Values from experiment

composition	Debye temperature (measured) [K]
Gd2(SO4)3(H2O)8	105